Q: What superconducting temperature has been measured for La0.9Y0.1Co2B2 (I4/mmm, polycrystal, ThCr2Si2 type)?
A: 4.4 K.

Task: give the experimental result for La3Rh4Pb13 (Pr3Rh4Sn13 type, cP40).
Answer: superconducting temperature 2.2 K

Q: What superconducting temperature has been measured for Bi2Sr2CaCu2O8 (Bi-2212, annealed in air at 500 C, overdoped)?
A: 83.5 K.

Task: give the experimental result for Mo (Im-3m, bcc, bulk).
Answer: superconducting temperature 0.92 K

Q: What superconducting temperature has been measured for Li0.9Mo6O17 (molybdenum bronze)?
A: 1.9 K.

Task: give the experimental result for Mo6Na2S8 (hR15).
Answer: superconducting temperature 8.6 K

Task: give the experimental result for Nb3Sn (zero-resistance value).
Answer: superconducting temperature 18.1 K

Task: give the experimental result for RhBi.
Answer: superconducting temperature 2.06 K

Q: What superconducting temperature has been measured for YBa2Cu2.79Al0.21O6.91 (tetragonal 1-2-3, onset)?
A: 85 K.

Q: What superconducting temperature has been measured for Ga (amorphous)?
A: 8.56 K.

Task: give the experimental result for Ba2LaCu3O7 (one rounded value for the whole rare-earth series).
Answer: superconducting temperature 90 K

Task: give the experimental result for Sr4Sc2O6Fe2P2 (42622 type, maximum Tc).
Answer: superconducting temperature 17 K

Task: give the experimental result for AgMo4S5 (Mo6PbS8 type).
Answer: superconducting temperature 9.1 K

Q: What superconducting temperature has been measured for BaFe2(As0.67P0.33)2?
A: 31 K.

Task: give the experimental result for As4La3.
Answer: superconducting temperature 0.6 K

Task: give the experimental result for La1.5Nd0.4Sr0.1CuO4.
Answer: superconducting temperature 10 K